Q: What melting point has been measured for Ag2MoO4?
A: 576 °C.

Task: give the experimental result for Zr.
Answer: melting point 1824 °C

Task: give the experimental result for Er2GeO5.
Answer: melting point 2000 °C

Task: give the experimental result for Na2HPO4(H2O)12.
Answer: melting point 35.5 °C

Q: What melting point has been measured for LiPr(SO4)2 (incongruent, from anhydrous sulfates)?
A: 720 °C.

Task: give the experimental result for ZrCl4 (under 25 atm).
Answer: melting point 437 °C

Task: give the experimental result for Pt2Si (P-62m, Fe2P type).
Answer: melting point 1100 °C

Task: give the experimental result for KFe(SO4)2.
Answer: melting point 694 °C

Q: What melting point has been measured for Tb?
A: 1350 °C.

Task: give the experimental result for W (Im-3m, bcc).
Answer: melting point 3370 °C

Q: What melting point has been measured for CaFe2O4 (incongruent)?
A: 1205 °C.

Task: give the experimental result for Cu2MnGeS4 (incongruent).
Answer: melting point 999 °C

Task: give the experimental result for N2H5NO3 (solid, unstable form).
Answer: melting point 62 °C

Q: What melting point has been measured for NaBeF3?
A: 377 °C.

Task: give the experimental result for TaC.
Answer: melting point 3893 °C

Task: give the experimental result for GaCl3(POCl3).
Answer: melting point 118 °C

Q: What melting point has been measured for SrHgGeSe4 (orthorhombic, incongruent)?
A: 745 °C.

Q: What melting point has been measured for CaAl2Si2O8 (anorthite, triclinic)?
A: 1550 °C.

Q: What melting point has been measured for Mg (P63/mmc, hcp, 99.9% pure)?
A: 650 °C.

Task: give the experimental result for Tl2Ge2Se5 (congruent).
Answer: melting point 497 °C

Q: What melting point has been measured for GaAs (under 0.7 atm As vapor)?
A: 1238 °C.

Task: give the experimental result for TlBiSe2.
Answer: melting point 720 °C

Q: What melting point has been measured for GeAsS (compound reported to exist in glassy form)?
A: 670 °C.

Q: What melting point has been measured for Ir?
A: 2442 °C.